| Crystal | Eg (eV) |
|---|---|
| YSi2 | 0 |
| YNiGe3 | 0 |
| Y3Fe5O12 | 2.8 |
| YFeO3 | 2.6 |
| CsZnYSe3 | 2.41 |
| Y2GdSbO7 | 2.44 |